Measured properties

Experiment gives BaI2(NH3)8 a formation enthalpy of -1360 kJ/mol.

Experiments find that Sr4Al2O7 (298 K) has a formation enthalpy of -4120 kJ/mol.

Experiment gives Ni2Si (298 K) a formation enthalpy of -148 kJ/mol.

Experiments find that BaMoO4 (precipitated) has a formation enthalpy of -1550 kJ/mol.

Experiment gives Mo2N (fcc) a formation enthalpy of -82 kJ/mol.

Experiments find that BaS (cubic, 298 K) has a formation enthalpy of -464 kJ/mol.

Experiments find that ZnSe (298 K) has a formation enthalpy of -163 kJ/mol.

Experiment gives PuO2 (Fm-3m, fluorite, 298 K) a formation enthalpy of -1060 kJ/mol.

Experiments find that Na2O has a formation enthalpy of -421 kJ/mol.

Experiments find that SiB6 has a formation enthalpy of -122 kJ/mol.

Experiments find that CdS (greenockite, 298 K) has a formation enthalpy of -150 kJ/mol.

Experiment gives SnSe a formation enthalpy of -86 kJ/mol.

Experiment gives TaF5 (298 K) a formation enthalpy of -1900 kJ/mol.

Experiments find that VI3 (298 K) has a formation enthalpy of -280 kJ/mol.

Experiment gives Ce2(SO4)3 (298 K) a formation enthalpy of -3950 kJ/mol.

Experiment gives Cd(OH)2 (298 K) a formation enthalpy of -561 kJ/mol.